Laboratory data

[measured] CuFe2O4 (powder, tetragonal spinel, octahedral B site, for Fe, 298 K): hyperfine field = 50.68 T
[measured] Pt0.03Ni0.97 (at 195Pt nucleus, field negative, for Pt, 4.2 K): hyperfine field = 36 T
[measured] EuC6 (stage-1 graphite intercalation compound, for Eu, 4.2 K): hyperfine field = 10.7 T
[measured] Fe3O4 (Fd-3m, magnetite, octahedral site, mixed Fe(II)/Fe(III), for Fe, 298 K): hyperfine field = 46 T
[measured] Ca2AlFeO5 (powder, brownmillerite, site 1 (larger field), for Fe, 77 K): hyperfine field = 51.51 T
[measured] Fe2O3 (α, for Fe, 77 K): hyperfine field = 52.7 T
[measured] GdCo3FeB (2c site, for Fe, 298 K): hyperfine field = 13.65 T
[measured] Th2Fe14B (average over Fe sites, extrapolated from higher temperatures, for Fe, 4.2 K): hyperfine field = 31 T
[measured] Bi0.475Dy0.025Pb0.5Fe0.75Nb0.25O3 (P4mm, ceramic, tetragonal perovskite, subspectrum S3, 34.1% area, for Fe, 77 K): hyperfine field = 51.78 T
[measured] BaFe12O19 (P63/mmc, M structure (magnetoplumbite), tetrahedral site, 2 ions, spin down, for Fe, 300 K): hyperfine field = 48.5 T
[measured] Lu2Fe14B (average over Fe sites, for Fe, 4.2 K): hyperfine field = 31.2 T
[measured] Fe7Se8 (A2 site, for Fe, 298 K): hyperfine field = 28.6 T